Reported measurements

Experiment gives TiSi2 (100 g load) a Knoop hardness of 870 kgf/mm².
Experiments find that Si ((100) face, 100 g load, average over indenter directions) has a Knoop hardness of 964 kgf/mm².
Experiments find that ThO2 (ceramic, 500 g load, 298 K) has a Knoop hardness of 640 kgf/mm².
Experiments find that Cr (Im-3m, (111) face, bcc, along [1-10]) has a Knoop hardness of 108 kgf/mm².
Experiments find that CaCO3 (calcite, 100 g load) has a Knoop hardness of 135 kgf/mm².
Experiment gives TiO2 a Knoop hardness of 880 kgf/mm².
Experiment gives BAs (F-43m, sphalerite) a Knoop hardness of 1900 kgf/mm².
Experiment gives B (load 0.1 kgf) a Knoop hardness of 2700 kgf/mm².
Experiment gives CaF2 (fluorite) a Knoop hardness of 200 kgf/mm².
Experiment gives C (Fd-3m, diamond, HK 50) a Knoop hardness of 7600 kgf/mm².
Experiment gives PbTe (Fm-3m, rock salt) a Knoop hardness of 37 kgf/mm².
Experiments find that Ta has a Knoop hardness of 120 kgf/mm².
Experiment gives ThO2 (ceramic, ceramic, specific gravity 9.69-10.03) a Knoop hardness of 700 kgf/mm².
Experiments find that SiO2 (amorphous, Type III, wet synthetic) has a Knoop hardness of 610 kgf/mm².
Experiments find that SiO2 (amorphous, fused silica) has a Knoop hardness of 600 kgf/mm².
Experiments find that NaCl (along <110>) has a Knoop hardness of 15.2 kgf/mm².
Experiment gives CaSO4(H2O)2 (selenite) a Knoop hardness of 32 kgf/mm².
Experiments find that ThB6 (cubic) has a Knoop hardness of 2600 kgf/mm².
Experiment gives MnSe ((111) face, along [11-2]) a Knoop hardness of 57 kgf/mm².
Experiments find that SnO2 (tetragonal) has a Knoop hardness of 1400 kgf/mm².
Experiments find that Au7In3 has a Knoop hardness of 162 kgf/mm².
Experiment gives KCl (NaCl type) a Knoop hardness of 8 kgf/mm².
Experiments find that B4C (100 g load, average) has a Knoop hardness of 2800 kgf/mm².
Experiments find that ZnS (Irtran-2) has a Knoop hardness of 354 kgf/mm².
Experiment gives B4C a Knoop hardness of 3200 kgf/mm².
Experiments find that GaP has a Knoop hardness of 875 kgf/mm².
Experiment gives SiO2 (100 g load, normal to optical axis, in the basal plane) a Knoop hardness of 790 kgf/mm².
Experiments find that Y3Al5O12 (Ia-3d, garnet) has a Knoop hardness of 1350 kgf/mm².
Experiments find that TiC (ceramic, 100 g load, 298 K) has a Knoop hardness of 3200 kgf/mm².
Experiments find that Al2O3 (hexagonal, typical literature value) has a Knoop hardness of 1900 kgf/mm².
Experiment gives SiO2 (crystalline, 500 g load) a Knoop hardness of 741 kgf/mm².
Experiments find that Y3Al5O12 (Nd-doped, 1.4e20 cm-3, 300 K) has a Knoop hardness of 1215 kgf/mm².